Experimental results

[measured] CaO (298 K): heat capacity = 10 cal/(mol K)
[measured] Mo2C (298 K): heat capacity = 14 cal/(mol K)
[measured] CdSe: heat capacity = 12 cal/(mol K)
[measured] Rh2O3 (293 K): heat capacity = 25 cal/(mol K)
[measured] Mo3Si (293 K): heat capacity = 22 cal/(mol K)
[measured] CaMgSi2O6 (298 K): heat capacity = 40 cal/(mol K)
[measured] CoFe2O4 (298 K): heat capacity = 37 cal/(mol K)
[measured] Pb (298 K): heat capacity = 6.1 cal/(mol K)
[measured] V (Im-3m, bcc, 99.5% pure, 271.1 K): heat capacity = 5.8 cal/(mol K)
[measured] Ga (298.15 K): heat capacity = 6.2 cal/(mol K)
[measured] KI (298 K): heat capacity = 13 cal/(mol K)
[measured] TlF (α, 298 K): heat capacity = 13 cal/(mol K)
[measured] Cu2S (α, constant value from heat content over the range, 298 to 376 K): heat capacity = 20 cal/(mol K)
[measured] C (graphite, 298.15 K): heat capacity = 2.1 cal/(mol K)
[measured] Ti4O7 (298 K): heat capacity = 50 cal/(mol K)
[measured] LaCl3 (300.11 K): heat capacity = 23 cal/(mol K)